Reported measurements

MgCO3(H2O)3 (monoclinic) by measurement -> monoclinic angle β 90.42 °
Cu2GeSe3 (monoclinic) by measurement -> monoclinic angle β 108.41 °
Dy2WO6 by measurement -> monoclinic angle β 110.47 °
Li2SnS3 (monoclinic) by measurement -> monoclinic angle β 99.867 °
Na2Mg3Al2Si8O22(OH)2 (glaucophane I, tremolite type) by measurement -> monoclinic angle β 102.78 °
Al9Co2 (monoclinic Al9Co2) by measurement -> monoclinic angle β 94.42 °
S2N2 by measurement -> monoclinic angle β 105.65 °
CaGaF5 (α, CaCrF5 type) by measurement -> monoclinic angle β 115.2 °